Values from experiment

compound	thermal conductivity (lab-measured) [W/(cm K)]
Ta (1000 K)	0.61
Fe (commercial purity, ingot iron, 298 K)	0.7
SiC (P63mc, 4H, high purity, 298 K)	4.9
Na (4.2 K)	48
Ti (high-purity, 100 K)	0.305
CaCO3 (along c, 273 K)	0.055
Ni (293 K)	0.92
Ru (hcp, 298 K)	1.17
InBi	0.011
Ag (99.999+% pure, 300 K)	4.27
Ir (20 K)	19
GaP (lattice part, 298 K)	1.1
ZrO2 (1000 K)	0.02
GaN (300 K)	2
AlN (P63mc, wurtzite, 300 K)	2.85
NbC0.908 (ceramic, pressed and sintered, 298.2 K)	0.112